In the laboratory, CuCl shows an electron mass of 0.4 m_e.